Measured properties

- In (N4,5 (4d), for In): core-level binding energy (lab-measured) 16 eV
- WO3 (film, O 1s, structural oxygen, approximate position, oxygen-deficient film on TiO2(001) heated in 100 mTorr O2, for O): core-level binding energy (lab-measured) 530.5 eV
- ZnO (1s, C 1s set at 284.9 eV, for O): core-level binding energy (lab-measured) 530.7 eV
- SiO2 (amorphous, film, Si 2p, as received, referenced to C 1s at 284.6 eV, for Si): core-level binding energy (lab-measured) 103.3 eV